LiCl is an insulator. Its band gap is 9.4 eV.

Ba₄Ge₃S₉Cl₂ has a band gap of 2.91 eV.